{"formula": "K2O (cubic)", "source": "lab-measured", "unit cell": "a = 6.45 Å"}
{"formula": "UN2", "source": "lab-measured", "unit cell": "a = 5.32 Å"}
{"formula": "MgRuP (polycrystal, Co2Si type)", "source": "lab-measured", "unit cell": "a = 6.44 Å, b = 3.83 Å, c = 6.97 Å"}
{"formula": "Ge (Fd-3m, diamond)", "source": "lab-measured", "unit cell": "a = 5.63 Å"}
{"formula": "Yb5Co4Ge10 (P4/mbm, Sc5Co4Si10 type, 298 K)", "source": "lab-measured", "unit cell": "a = 12.64 Å, c = 4.14 Å"}
{"formula": "YAu2 (I4/mmm, MoSi2 type)", "source": "lab-measured", "unit cell": "a = 3.69 Å, c = 8.96 Å"}
{"formula": "LuB100 (cubic)", "source": "lab-measured", "unit cell": "a = 23.41 Å"}
{"formula": "MnO2 (P42/mnm, rutile (β), 298 K)", "source": "lab-measured", "unit cell": "a = 4.4 Å"}
{"formula": "Be3Sc2Si6O18 (P6/mcc, bazzite)", "source": "lab-measured", "unit cell": "a = 9.52 Å, c = 9.16 Å"}
{"formula": "Cs (Im-3m, bcc, 298 K)", "source": "lab-measured", "unit cell": "a = 6.14 Å"}
{"formula": "Mg2Si2O6 (clinoenstatite)", "source": "lab-measured", "unit cell": "a = 9.63 Å, b = 8.82 Å, c = 5.19 Å"}
{"formula": "Sr2TiO4 (I4/mmm, Ruddlesden-Popper)", "source": "lab-measured", "unit cell": "a = 3.89 Å, c = 12.7 Å"}
{"formula": "NaSn4(PO4)3 (R3c)", "source": "lab-measured", "unit cell": "a = 9.55 Å, c = 24.08 Å"}
{"formula": "SnIP", "source": "lab-measured", "unit cell": "a = 7.93 Å, b = 9.8 Å, c = 18.44 Å"}
{"formula": "LuFe4P12 (Im-3, filled skutterudite)", "source": "lab-measured", "unit cell": "a = 7.78 Å"}
{"formula": "KNiF3 (perovskite)", "source": "lab-measured", "unit cell": "a = 4.01 Å"}
{"formula": "GeS2 (GeS2 type, rhombic)", "source": "lab-measured", "unit cell": "a = 11.68 Å, b = 22.39 Å"}
{"formula": "Y6NiGe2S14 (hexagonal)", "source": "lab-measured", "unit cell": "a = 9.72 Å, c = 5.78 Å"}
{"formula": "RuAsS (arsenopyrite type, 298 K)", "source": "lab-measured", "unit cell": "c = 6.02 Å"}
{"formula": "Rb2PbCl6 (Fm-3m, K2PtCl6 type)", "source": "lab-measured", "unit cell": "a = 10.2 Å"}
{"formula": "Ba7.77Ga14.55Si31.69 (Pm-3n, polycrystal, type-I clathrate, 298 K)", "source": "lab-measured", "unit cell": "a = 10.54 Å"}
{"formula": "Ca12Al14O32(OH)2 (I-43d, mayenite)", "source": "lab-measured", "unit cell": "a = 11.98 Å"}
{"formula": "Ta0.25V0.75 (Im-3m, A2)", "source": "lab-measured", "unit cell": "a = 3.11 Å"}
{"formula": "KAlGe3O8 (powder, hexagonal, high-pressure synthesis, tentative powder indexing)", "source": "lab-measured", "unit cell": "a = 7.9 Å, c = 6.91 Å"}
{"formula": "H2Ca4Mg(AsO4)4(H2O)12 (picropharmacolite)", "source": "lab-measured", "unit cell": "c = 6.74 Å"}
{"formula": "BaFe1.39Cr0.61As2 (I4/mmm, powder, ThCr2Si2 type, tetragonal, 298 K)", "source": "lab-measured", "unit cell": "a = 3.97 Å, c = 13.24 Å"}
{"formula": "Ti4AlN3 (hexagonal, 633 K)", "source": "lab-measured", "unit cell": "a = 3 Å, c = 23.45 Å"}
{"formula": "ErCo2B2 (I4/mmm, 298 K)", "source": "lab-measured", "unit cell": "a = 3.54 Å, c = 9.16 Å"}
{"formula": "CdYb2Se4 (Fd-3m, spinel)", "source": "lab-measured", "unit cell": "a = 11.53 Å"}
{"formula": "ThPtGa (P-62m, Fe2P type, along c)", "source": "lab-measured", "unit cell": "c = 4.09 Å"}
{"formula": "LiCoPO4 (olivine, Pnmb setting)", "source": "lab-measured", "unit cell": "a = 5.92 Å, b = 10.2 Å, c = 4.7 Å"}
{"formula": "Mn8Tl8Hg2(Sb21Pb2Tl)S48 (tsygankoite, monoclinic)", "source": "lab-measured", "unit cell": "a = 21.36 Å, b = 3.86 Å, c = 27.14 Å"}